RhSc is a metallic conductor, and has no band gap.

B4Rh4Tm is a metallic conductor, and has no band gap.

The band gap of RhAsSb is around 0.4 eV.

What is the band gap of La3Rh4Sn13? It has none, as it is a metal.